AgMnO4 (monoclinic) | measured | unit cell a = 5.671 Å, b = 8.287 Å, c = 7.134 Å
Nb0.3V0.7 | measured | unit cell a = 3.12 Å